{"formula": "Hg4Cl2O3 (given as specific gravity)", "source": "measured", "density [g/cm³]": 7.9}